Values from experiment

composition & method & Pockels coefficient [pm/V] \\
\hline
GaAs (at 10600 nm, r41, clamped) & experiment & 1.6 \\
KH2PO4 (at 633 nm, tetragonal, r63, unclamped (low frequency)) & experiment & 11 \\
LiNbO3 (at 633 nm, r22 (r222), unclamped, 2% ZrO2-doped, 298 K) & experiment & 5.2 \\
LiKSO4 (at 546 nm, effective rc, unclamped) & experiment & 1.6 \\
NH4Cl (solid, r41) & experiment & 1.5 \\
KNbO3 (orthorhombic perovskite, mm2, r51) & experiment & 105 \\
NaClO3 (at 589 nm, cubic 23, r41, unclamped) & experiment & 0.4 \\
KH2PO4 (at 546 nm, r63) & experiment & -10.5 \\
LiNbO3 (at 633 nm, r33, unclamped (low frequency)) & experiment & 30.9 \\
ZnS (at 600 nm, cubic -43m, r41) & experiment & 2.1 \\
Pb0.92La0.08(Zr0.65Ti0.35)0.98O3 (film, r33, (101)-oriented film on SrTiO3) & experiment & 68 \\
KH2PO4 (at 546.1 nm, paraelectric, r63, clamped, 298 K) & experiment & 8.5 \\
LiTaO3 (at 3391.3 nm, r13, clamped, 298 K) & experiment & 4.4 \\
BaTiO3 (tetragonal, effective rc = r33-(n1/n3)^3 r13, unclamped) & experiment & 108 \\
Ba2NaNb5O15 (at 633 nm, r51, clamped (high frequency)) & experiment & 88 \\
GaAs (largest coefficient) & experiment & 1.4 \\
LiNbO3 (at 633 nm, r51, clamped, at 100 MHz) & experiment & 28 \\
CdSe (at 3390 nm, hexagonal (6mm), r33, clamped) & experiment & 4.3 \\
Bi12SiO20 (at 633 nm, r231 (r41)) & experiment & 5 \\
KH2PO4 (at 633 nm, r63, 1 MHz to 1 THz) & experiment & 10.6 \\
KNbO3 (at 633 nm, r42, unclamped, absolute value, ferroelectric mm2 phase) & experiment & 380 \\
CuCl (at 633 nm, cubic, r41, high frequency (clamped)) & experiment & 2.35 \\
ZnGeP2 (I-42d, at 3390 nm, chalcopyrite, r63, clamped) & experiment & -0.8 \\
KH2PO4 (tetragonal (-42m), r41, low frequency (unclamped)) & experiment & 8.6 \\
Ba0.8Na0.4Nb2O6 (at 633 nm, r13, clamped) & experiment & 7.2 \\
GaAs (cubic (-43m), r41, at 3.39 and 10.6 um, the latter clamped) & experiment & 1.6 \\
LiNbO3 (R3c, r22, unclamped, light along x3, field along x2) & experiment & 6.3 \\
GaAs (at 1150 nm, r41, low frequency 10 kHz, 293 K) & experiment & 1.43 \\
RbTiOPO4 (orthorhombic, r13, unclamped) & experiment & 9.7 \\
LiNbO3 (trigonal (3m), r51, high frequency (clamped)) & experiment & 28 \\
LiIO3 (at 633 nm, r33, clamped) & experiment & 6.4 \\
ZnS (P63mc, at 633 nm, wurtzite, r33, clamped (high frequency)) & experiment & 1.8 \\